PbBi₄Te₇ is a narrow-gap material whose band gap is about 0.2 eV.

The conduction band of Pb₂V₂Se₂O₁₁ lies approximately 2.39 eV above its valence band.